InSb (loss from In 3d3/2 line) | experimental | bulk plasmon energy 13 eV
SnSe (bulk, experimental plasma frequency) | experimental | bulk plasmon energy 15 eV
K | experimental | bulk plasmon energy 3.8 eV
GaAs ((100) face, second-derivative spectra, 70 eV primary energy) | experimental | bulk plasmon energy 16 eV
SiO2 (amorphous, film) | experimental | bulk plasmon energy 22 eV
TiS2 (all 16 valence electrons, q perpendicular to c, in the basal plane) | experimental | bulk plasmon energy 22 eV
Al0.23Ga0.77N (film) | experimental | bulk plasmon energy 19 eV
TiH2 | experimental | bulk plasmon energy 20 eV
ZnS | experimental | bulk plasmon energy 17 eV
Zr | experimental | bulk plasmon energy 17 eV
Ge | experimental | bulk plasmon energy 16 eV
Mn (film, average from differentiated cross-section spectra) | experimental | bulk plasmon energy 21 eV
Bi | experimental | bulk plasmon energy 14 eV
Al | experimental | bulk plasmon energy 15 eV
C (amorphous, film, tetrahedral amorphous carbon, deposited without added hydrogen, 82% sp3) | experimental | bulk plasmon energy 30 eV
As (crystalline) | experimental | bulk plasmon energy 19 eV
C (amorphous, film, arc-deposited amorphous diamond) | experimental | bulk plasmon energy 32 eV
C (Fd-3m, diamond, loss maximum after inelastic background subtraction) | experimental | bulk plasmon energy 31 eV
Bi | experimental | bulk plasmon energy 15 eV
InSb | experimental | bulk plasmon energy 14 eV
C (Fd-3m, diamond) | experimental | bulk plasmon energy 33 eV
Cd (film, from light emission of electron-bombarded thin film, not energy loss) | experimental | bulk plasmon energy 9.1 eV
In | experimental | bulk plasmon energy 11 eV
Pd (volume plasmon derived from optical constants) | experimental | bulk plasmon energy 7.6 eV